Reported measurements

According to lab measurements, NiBr2(H2O)6 (monoclinic, for Ni-O) has a bond length of 2 Å.
In the laboratory, Y3Fe5O12 (Ia-3d, garnet, dodecahedral c site, longer four bonds, for Y-O) shows a bond length of 2.43 Å.
In the laboratory, CsBr (solid compared with melt, probably near melting point, for Cs-Br) shows a bond length of 3.86 Å.
According to lab measurements, CaSe (Fm-3m, NaCl type (B1), for Ca-Se) has a bond length of 2.962 Å.
According to lab measurements, Al2SiO5 (sillimanite, mean over octahedral M1 site, for Al-O) has a bond length of 1.912 Å.
In the laboratory, CsN3 (I4/mcm, within azide group, for N-N) shows a bond length of 1.17 Å.
In the laboratory, KTeO3(OH) (terminal Te-O, for Te-O) shows a bond length of 1.86 Å.
According to lab measurements, AgZn (CsCl type, for Ag-Zn) has a bond length of 2.73 Å.